AgBr (approximate value, large crystals, drift, 298 K) by measurement -> hole mobility 1 cm²/(V s)